## Ca2SiO4 (belite, hexagonal)
Measured results
density: 3.04 g/cm³

## P5N5Cl10 (293 K)
Measured results
density: 2.02 g/cm³

## Y2Si2O7 (β, theoretical (X-ray) density)
Measured results
density: 4.02 g/cm³

## Ta2O5 (α, tetragonal)
Measured results
density: 8.37 g/cm³

## Cu2S (P21/c, chalcocite, monoclinic)
Measured results
density: 5.6 g/cm³

## Cr0.33Ti0.67OF (P42/mnm, rutile, X-ray density)
Measured results
density: 4.27 g/cm³

## SrZn0.5W0.5O3 (perovskite, X-ray density)
Measured results
density: 6.878 g/cm³

## K2MnV4O12 (P21/c, ronneburgite, calculated from X-ray cell)
Measured results
density: 2.85 g/cm³

## BaYb2Se4 (Pnma, CaFe2O4 type)
Measured results
density: 6.83 g/cm³

## K2SnOCl4
Measured results
density: 2.928 g/cm³

## Nb3B2
Measured results
density: 7.906 g/cm³

## Ni (fcc)
Measured results
density: 8.908 g/cm³

## S (β)
Measured results
density: 1.98 g/cm³

## GaAs (298 K)
Measured results
density: 5.3169 g/cm³

## Na
Measured results
density: 0.99 g/cm³

## Al2O3 (R-3c, corundum, initial bulk density of shock-wave sample)
Measured results
density: 3.979 g/cm³

## Au2Bi (maldonite, synthetic)
Measured results
density: 15.46 g/cm³

## GeSn3Sb2Te7 (cubic, quenched metastable high-temperature phase)
Measured results
density: 6.337 g/cm³

## ZrC0.40N0.50 (Fm-3m, polycrystal, NaCl type)
Measured results
density: 6.902 g/cm³

## Cu26Ta2Sn6S32 (polycrystal, cubic, calculated from lattice parameter)
Measured results
density: 4.83 g/cm³

## FeCO3 (hexagonal)
Measured results
density: 3.9 g/cm³

## Lu2O3 (ceramic, Eu-doped)
Measured results
density: 9.4 g/cm³

## Pb2Ga0.5Sb1.5O6.5 (powder, cubic, calculated from X-ray cell)
Measured results
density: 8.57 g/cm³

## CuAl4(AsO4)2(OH)8(H2O)4 (ceruleite, triclinic, calculated from X-ray cell)
Measured results
density: 2.734 g/cm³